{"formula": "CdS (P63mc, wurtzite, from oscillator fit to reflectivity, in the basal plane, 290 K)", "source": "measured", "static permittivity": 8.4}
{"formula": "Pb(Mg0.3333Nb0.6667)0.67Ti0.33O3 (rhombohedral perovskite, polydomain, poled along [001], constant stress, perpendicular to poling, in the basal plane, 298 K)", "source": "measured", "static permittivity": 1600}
{"formula": "Ba0.75Ca0.25TiO3 (ceramic, at 1 kHz, sintered at 1400 C, grain size 1.6 um, 298 K)", "source": "measured", "static permittivity": 658}
{"formula": "Ba5Nb2Ta2O15 (ceramic, microwave frequency)", "source": "measured", "static permittivity": 34}